Reported measurements

By experiment, one obtains for Ni0.908W0.092 (for W, 1373 to 1568 K) an activation energy of diffusion of 74.5 kcal/mol.
By experiment, one obtains for Pd (infinite D dilution, for D, 273 to 373 K) an activation energy of diffusion of 4.9 kcal/mol.
Measurements on Ag (Fm-3m, fcc, slightly curved Arrhenius plot, for Ag) yield an activation energy of diffusion of 44.3 kcal/mol.
By experiment, one obtains for Mg (for Cd, along c, 733 to 898 K) an activation energy of diffusion of 33.6 kcal/mol.
By experiment, one obtains for Mg2SiO4 (forsterite, for O, along a, 1745 to 2007 K) an activation energy of diffusion of 99.4 kcal/mol.
Measurements on Co (polycrystal, ferromagnetic region, for Co, 1045 to 1321 K) yield an activation energy of diffusion of 65.4 kcal/mol.
By experiment, one obtains for Au (initial alloy 9.0 at% Ag, for Ag, 1123 to 1273 K) an activation energy of diffusion of 38 kcal/mol.
By experiment, one obtains for Fe0.999988Pb0.000012 (for Fe, 1023 to 1163 K) an activation energy of diffusion of 64.28 kcal/mol.
Measurements on Nb (polycrystal, for Nb, 1973 to 2373 K) yield an activation energy of diffusion of 95 kcal/mol.
Measurements on ZnAl2O4 (spinel, for Zn) yield an activation energy of diffusion of 78 kcal/mol.
By experiment, one obtains for W (0.13 at% Fe, for Fe, 2200 to 2800 K) an activation energy of diffusion of 140 kcal/mol.
By experiment, one obtains for Sn (for Au, in the basal plane, 408 to 498 K) an activation energy of diffusion of 17.7 kcal/mol.